[experimental] Tl (for Tl-Tl): bond length = 3.41 Å
[experimental] H(H2O)2Tc8Br13 (P21/c, shortest Tc-Tc, multiple bond, for Tc-Tc): bond length = 2.155 Å
[experimental] Na (Im-3m, bcc, stated as at the melting point, for Na-Na): bond length = 3.72 Å
[experimental] ZnSb (Pbca, for Zn-Zn): bond length = 2.82 Å